Values from experiment

formula & method & formation enthalpy [kJ/mol] \\
\hline
Ce(SO4)2 (orthorhombic, 298 K) & experiment & -2344 \\
UO3 (monoclinic, 298 K) & experiment & -1223.8 \\
TiC (298 K) & experiment & -183.1 \\
CaAl2Si4O12(H2O)4 (laumontite, 298 K) & experiment & -7268.5 \\
Pt3Pu (298 K) & experiment & -219 \\
P2O5 (from red phosphorus, 298 K) & experiment & -1546 \\
Fe2SiO4 (Pnma, olivine, 298.15 K) & experiment & -1481.6 \\
NiO (bunsenite, 298 K) & experiment & -239.3 \\
LaS (298 K) & experiment & -456 \\
TaB2 (298 K) & experiment & -160 \\
V2O3 (karelianite, rhombohedral, 298 K) & experiment & -1219 \\
CaSeO3(H2O) (powder, re-evaluated assuming monohydrate reaction product, 298.15 K) & experiment & -1324.8 \\
CdCl2 (298 K) & experiment & -392 \\
Ca5Si6O17(H2O)10.5 (1.4 nm tobermorite, 298 K) & experiment & -12175 \\
Mn2O3 (298 K) & experiment & -960 \\
I2O5 (298 K) & experiment & -158.1 \\